Reported measurements

Q: What Néel temperature has been measured for V1.92Ti0.08O3 (approximate)?
A: 85 K.

Task: give the experimental result for RbO3.
Answer: Néel temperature 17 K

Task: give the experimental result for TlMnCl3 (weakly ferromagnetic at 108 K).
Answer: Néel temperature 118 K

Task: give the experimental result for CeCuNiGe2 (modulated magnetic structure).
Answer: Néel temperature 4 K

Task: give the experimental result for TbAu2In (Fm-3m, L2_1 (Heusler)).
Answer: Néel temperature 8.2 K

Q: What Néel temperature has been measured for Nd?
A: 19.9 K.

Q: What Néel temperature has been measured for Ag2NiCrF7?
A: 10 K.

Task: give the experimental result for NpIr2.
Answer: Néel temperature 7 K

Q: What Néel temperature has been measured for HoBa2Cu3O7 (Ho ordering, imperfect antiferromagnetism)?
A: 0.19 K.

Q: What Néel temperature has been measured for MnPd3 (I4/mmm, tetragonal)?
A: 220 K.

Task: give the experimental result for GdFeO3 (distorted perovskite).
Answer: Néel temperature 657 K

Q: What Néel temperature has been measured for La2CuO4 (vacuum annealed, surface partly decomposed)?
A: 326 K.

Q: What Néel temperature has been measured for Cu3Eu(SeO3)2O2Cl (Pmmn, powder, francisite)?
A: 36 K.

Task: give the experimental result for Yb2O2Se.
Answer: Néel temperature 2.65 K

Task: give the experimental result for YBa2Cu3O6 (approximate, ordering of planar Cu(2) sites).
Answer: Néel temperature 400 K

Q: What Néel temperature has been measured for FeCO3 (R-3c)?
A: 38 K.

Q: What Néel temperature has been measured for Mn2Pd3?
A: 653 K.

Task: give the experimental result for TbAs (Fm-3m, rock salt).
Answer: Néel temperature 12 K

Q: What Néel temperature has been measured for CaCr2O4 (β)?
A: 21 K.

Task: give the experimental result for V2O3 (approximate, coincides with metal-semiconductor transition).
Answer: Néel temperature 170 K

Task: give the experimental result for Tb0.5Eu0.5MnO3 (Pnma, orthorhombic perovskite, Mn moments, incommensurate order).
Answer: Néel temperature 50 K

Task: give the experimental result for La2CuO4 (powder, orthorhombic distorted K2NiF4 type, powder sample used for neutron diffraction; depends on oxygen content).
Answer: Néel temperature 220 K

Task: give the experimental result for Ho0.1Dy0.9 (onset of helical order).
Answer: Néel temperature 175 K

Q: What Néel temperature has been measured for CrSb (P63/mmc, B8_1)?
A: 720 K.